Values from experiment

formula, source, resistivity [μΩ cm]
"Ni0.77Fe0.23 (nominal 78Ni22Fe, taken as weight percent)", measured, 16
"Ca (polycrystal, 200 K)", measured, 2.19
"Al (99.6% purity, 673 K)", measured, 7.2
Nb0.95Hf0.05 (drawn wire annealed at 1400 C), measured, 18.5
Fe0.512Ni0.488 (100 K), measured, 12.3
"Co (polycrystal, cph, ideal resistivity, residual subtracted, 295 K)", measured, 5.8
Fe (99.8% industrial pure iron), measured, 10
Cr7C3 (298 K), measured, 108.9
"Ce (fcc, 298 K)", measured, 74.4
Mo0.886Re0.114 (1773 K), measured, 67.5
"Nb0.2Ti0.8 (arc-melted, cold rolled, annealed 70 h at 1000 C, water quenched, 300 K)", measured, 110
"Li (bcc, 77 K)", measured, 1.04
Cu0.989Ni0.011 (400 K), measured, 3.62
"Pb (ideally pure, 295 K)", measured, 21
VC0.88, measured, 98
CrN (298 K), measured, 640.2
"Hg2.91SbF6 (conductivity, along metallic chains, in the basal plane, 295 K)", measured, 110
"W (ideal resistivity, 77 K)", measured, 0.56
"Mg (printed as electrical conductivity, 273 K)", measured, 4.31
"Mg (residual resistivity subtracted, 80 K)", measured, 0.55
Cd (291 K), measured, 7.547
"Au (conductivity, 293 K)", measured, 2.22
K (bcc), measured, 6.2
"U0.985Th0.015Be13 (polycrystal, 4.2 K)", measured, 110